## AgF2 (weak ferromagnetism from spin canting)
Lab-measured results
magnetic order: antiferromagnetic

## La1.2Sr1.8Mn2O7 (4.2 K)
Lab-measured results
magnetic order: ferromagnetic